Measured properties

In the laboratory, Mg0.8Ni1.2SiO4 (olivine, Ni-Mg interdiffusion, for Ni, along c, 1623 K) shows a diffusion coefficient of 1.5e-11 cm²/s.

In the laboratory, Fe0.8Ni0.2 (self-diffusion (tracer) coefficient in homogeneous alloy, for Fe, 1473 K) shows a diffusion coefficient of 1.1e-10 cm²/s.

According to lab measurements, Li2SO4 (fcc high-temperature phase (I), for Li, 1023 K) has a diffusion coefficient of 4.2e-05 cm²/s.

According to lab measurements, Al0.893Li0.107 (effective diffusivity with trapping, 3 mass% Li, for H, 848 K) has a diffusion coefficient of 1e-05 cm²/s.

According to lab measurements, Pr0.2Ce0.4Zr0.4O2 (bulk, oxygen-deficient, Ni-loaded catalyst, for O, 973 K) has a diffusion coefficient of 4.8e-12 cm²/s.

According to lab measurements, CoO (chemical diffusion coefficient, Cr-doped x=3.86e-3, in air, for Co, 1273 K) has a diffusion coefficient of 1.13e-06 cm²/s.

According to lab measurements, Ni (Fm-3m, A1, for Ti, 1173 K) has a diffusion coefficient of 5e-12 cm²/s.

According to lab measurements, Si (n-type, doped with 1e20 cm-3 P, for Co, 973 K) has a diffusion coefficient of 2e-09 cm²/s.

According to lab measurements, Pd (for H, 298 K) has a diffusion coefficient of 5e-07 cm²/s.

According to lab measurements, Ti0.9611Mo0.0271Zr0.0118 (Im-3m, bcc, ternary interdiffusion, main coefficient ZrZr, Ti as solvent, for Zr, 1373 K) has a diffusion coefficient of 6e-09 cm²/s.

In the laboratory, Ag (polycrystal, for Ag, 946 K) shows a diffusion coefficient of 2.37e-11 cm²/s.

In the laboratory, GaAs (for Hg, 1273 K) shows a diffusion coefficient of 5e-14 cm²/s.

According to lab measurements, Fe0.74Cr0.26 (ferrite, Fe-25% Cr, taken as weight percent, for Cr, 1173 K) has a diffusion coefficient of 1.3e-10 cm²/s.

According to lab measurements, Li0.436Ga0.564 (β, 43.6 at.% Li, Li-poor, for Li, 298 K) has a diffusion coefficient of 2.4e-07 cm²/s.

According to lab measurements, Ag0.85Pd0.15 (partial (intrinsic) coefficient in chemical gradient, for Pd, 898 K) has a diffusion coefficient of 2.48e-12 cm²/s.

According to lab measurements, ZnO (for O, 1373 K) has a diffusion coefficient of 6.16e-15 cm²/s.